TlYSe2 (monoclinic) by measurement -> monoclinic angle β 110 °
Cs0.5Cd0.75PS3(H2O)1.02 by measurement -> monoclinic angle β 107.47 °
MgSO4(H2O)6 (hexahydrite) by measurement -> monoclinic angle β 98.5 °
MnOOH (manganite (γ), B21/d setting) by measurement -> monoclinic angle β 90 °
NaB5O6(OH)4(H2O)3 (β) by measurement -> monoclinic angle β 115.02 °
Ca2B5SiO9(OH)5 (howlite) by measurement -> monoclinic angle β 104.8 °
NaSi (mC32) by measurement -> monoclinic angle β 119 °
Gd2(OH)4SO4(H2O)2 (powder) by measurement -> monoclinic angle β 90.064 °